In the laboratory, Co (600 K) shows a resistivity of 19.87 μΩ cm.

In the laboratory, V (350 K) shows a resistivity of 24.2 μΩ cm.